Values from experiment

Experiment gives NiS (β) a heat of fusion of 7.4 kcal/mol. Experiment gives SiO2 (form with α-β transition at 848 K) a heat of fusion of 2 kcal/mol. Experiment gives PbSO4 (I) a heat of fusion of 9.6 kcal/mol. Experiment gives Dy a heat of fusion of 2.5 kcal/mol. Experiments find that BaCl2 (beta) has a heat of fusion of 3.9 kcal/mol. Experiments find that Ge (pure germanium) has a heat of fusion of 8.3 kcal/mol. Experiment gives CdTe a heat of fusion of 10.6 kcal/mol. Experiments find that CuO has a heat of fusion of 13.3 kcal/mol. Experiments find that Nd has a heat of fusion of 1.705 kcal/mol. Experiment gives CoCl2 a heat of fusion of 10.7 kcal/mol. Experiment gives Ba3(PO4)2 a heat of fusion of 18.6 kcal/mol. Experiments find that Li2CO3 has a heat of fusion of 10.7 kcal/mol. Experiment gives Th a heat of fusion of 3.3 kcal/mol. Experiments find that Ca(NO3)2(H2O)4 has a heat of fusion of 7.94 kcal/mol. Experiment gives KCN a heat of fusion of 3.5 kcal/mol. Experiments find that LiI (Fm-3m, rock-salt) has a heat of fusion of 3.5 kcal/mol.